Values from experiment

Mg2SiO4 (Pnma, forsterite, normal-incidence specular reflectance, 300 K) | experimental | band gap 8.7 eV